{"formula": "CoO (Fm-3m, rock salt, 295 K)", "source": "experimental", "Grüneisen parameter": 2.156}
{"formula": "PrRu4P12 (Im-3, filled skutterudite)", "source": "experimental", "Grüneisen parameter": 2.8}
{"formula": "Al (standard conditions)", "source": "experimental", "Grüneisen parameter": 2.09}
{"formula": "Ir", "source": "experimental", "Grüneisen parameter": 2.39}